Reported measurements

- LuF3 (at 589 nm): refractive index (experimental) 1.525
- SiO2 (amorphous, at 2200 nm, fused silica): refractive index (experimental) 1.43
- Ge (infrared optical material): refractive index (experimental) 4
- Zn12(UO2)Ca(CO3)3(OH)22(H2O)4 (at 589 nm, znucalite, least principal value): refractive index (experimental) 1.563
- MgAl2O4 (spinel, mean index): refractive index (experimental) 1.727
- BaMn2FeSi2O8(OH) (at 589 nm, orthoericssonite): refractive index (experimental) 1.84
- Na2ZrOSiO4 (at 589 nm, greatest principal value): refractive index (experimental) 1.79
- FeO(OH) (at 589 nm, goethite, pure, middle principal value): refractive index (experimental) 2.409
- NaI (Tl-activated): refractive index (experimental) 1.775
- InP (zincblende, 298 K): refractive index (experimental) 3.45
- KH2PO4 (at 579 nm, in the basal plane, 293 K): refractive index (experimental) 1.51
- NaCl (approximate, infrared transmission region): refractive index (experimental) 1.5